Measured properties

GaN (n-type, ion sputtered and annealed, with Ti) | experimental | Schottky barrier for electrons 1.4 eV
Si ((111) face, n-type, not corrected for image-force lowering, with Au) | experimental | Schottky barrier for electrons 0.83 eV